Laboratory data

compound & method & unit cell \\
\hline
LaBiS3 (Sb2S3 type) & experiment & a = 11.38 Å, b = 11.41 Å, c = 3.99 Å \\
HfGa (HfGa type) & experiment & b = 8.503 Å, c = 5.648 Å \\
MgTiO3 (E2_2 type (ilmenite)) & experiment & a = 5.05 Å, c = 13.93 Å \\
Ca3Al6Si18O48(H2O)16 (epistilbite) & experiment & a = 9.1 Å, b = 17.77 Å, c = 10.22 Å \\
Ca(UO2)2(AsO4)2(H2O)8 (P4/nmm, meta-uranospinite) & experiment & a = 7.19 Å, c = 8.81 Å \\
NdAlO3 (R-3c, trigonal) & experiment & a = 5.339 Å, c = 12.999 Å \\
SiO2 (P63/mmc, upper high tridymite, possibly measured outside stability range) & experiment & a = 5.03 Å, c = 8.22 Å \\
Ca19Cu(Al10Mg2)Si18O68(OH)10 (P4/n, cyprine, natural holotype, Mn3+ and Fe3+ partly replacing Al) & experiment & a = 15.569 Å, c = 11.804 Å \\
BAs (cubic, 298 K) & experiment & a = 4.777 Å \\
(XeF3)(BiF6) & experiment & a = 5.698 Å, b = 7.811 Å, c = 8.854 Å \\
CuCrSe2 (R3m) & experiment & a = 3.669 Å, c = 19.4 Å \\
KFe2F6 (tetragonal tungsten bronze type) & experiment & a = 12.6 Å, c = 3.936 Å \\
CsAuO2 & experiment & a = 5.04 Å, b = 12.76 Å, c = 5.96 Å \\
Al0.3Cr1.7O3 (R-3c, D5_1) & experiment & a = 4.93 Å, c = 13.55 Å \\
Rb3Bi (Fm-3m, BiF3 type, high-temperature phase, above 503 K) & experiment & a = 8.98 Å \\
Ar (P63/mmc, hcp, metastable, 4 K) & experiment & a = 3.761 Å, c = 6.143 Å \\
Mo31.6Co13.1Si11.3 (I-4c2, Mo3CoSi type, nominal Mo3CoSi, mixed site occupancy) & experiment & a = 12.649 Å, c = 4.889 Å \\
Na2FeP2O7 (triclinic) & experiment & a = 6.434 Å, b = 9.416 Å, c = 11.018 Å \\
La4MgNi19 (3R, A5B19 type) & experiment & a = 5.03 Å, c = 48.235 Å \\
Sr2(BN2)I (monoclinic) & experiment & a = 10.284 Å, b = 4.224 Å, c = 13.246 Å \\
KCa4Si8O20F(H2O)8 (S5_2) & experiment & a = 9.02 Å, c = 15.87 Å \\
WS2 & experiment & a = 3.158 Å, c = 12.34 Å \\
ZnO (P63mc, film, wurtzite, spray pyrolysis on glass, 0.3 M precursor, 145 nm thick, 298 K) & experiment & c = 5.222 Å \\
CuBiS2 (emplectite) & experiment & a = 6.15 Å \\
I0.13Co4Sb12 (Im-3, skutterudite) & experiment & a = 9.037 Å \\
SmNiGa3 (I4/mmm, BaAl4 type) & experiment & a = 4.18 Å, c = 10.1 Å \\
Cu0.5Fe0.9Rh1.6S4 (Fd-3m, spinel) & experiment & a = 9.82 Å \\
CaSO4(H2O)0.5 (bassanite) & experiment & a = 12.032 Å, b = 6.927 Å, c = 12.671 Å \\
KV4(PO4)(P2O7)(P4O13) & experiment & a = 10.085 Å, b = 10.231 Å, c = 10.828 Å \\
Se2Cl2 (monoclinic, 196 K) & experiment & a = 7.081 Å, b = 14.058 Å, c = 4.814 Å \\
TaC (face-centred cubic) & experiment & a = 4.458 Å \\
Tl2Ba2CuO6 (tetragonal) & experiment & a = 3.866 Å, c = 23.239 Å \\